- BaTiO3: melting point (measured) 1870 K
- GeO2 (high-temperature form, β-quartz type): melting point (measured) 1389 K
- Cu3AsS4 (Pmn21, enargite): melting point (measured) 931 K
- EuSe (Fm-3m, cubic): melting point (measured) 2488 K
- Al2O3 (R-3c, corundum, ruby, about 0.05 wt% Cr-doped): melting point (measured) 2311 K
- Al2O3 (R-3c, Cr2O3 type): melting point (measured) 2325 K
- Al5Fe2 (orthorhombic, approximate): melting point (measured) 1440 K
- Cr5Si3: melting point (measured) 1920 K
- ErB66 (uncertainty 100 K): melting point (measured) 2423 K
- AsCl3: melting point (measured) 255.15 K
- Se (β, hexagonal): melting point (measured) 490 K
- Mn2SiO4 (incongruent): melting point (measured) 1615 K
- LiH (Fm-3m, NaCl type): melting point (measured) 953 K
- B2O3 (hexagonal, marked uncertain): melting point (measured) 723 K
- Mo (metal fibre): melting point (measured) 2895 K
- Ga2Te5 (incongruent): melting point (measured) 761 K
- N2 (solid, approximate normal melting point): melting point (measured) 63 K
- SmI2: melting point (measured) 793.15 K
- MoO3: melting point (measured) 1066 K
- TlSCN: melting point (measured) 507 K
- S (orthorhombic, rapid heating, before transformation to monoclinic): melting point (measured) 386 K
- Ca3(VO4)2 (R3c, approximate): melting point (measured) 1700 K
- TiO2 (rutile): melting point (measured) 2113 K
- ZnSe: melting point (measured) 1790 K